Reported measurements

Researchers measured DyInAu2 (Im-3m, powder, W type, disordered cubic subcell, annealed at 500 C) and found that its unit cell is a = 3.449 Å.

When CeYb3S6 (monoclinic, unique axis c (gamma angle given)) is measured, the unit cell is a = 10.86 Å.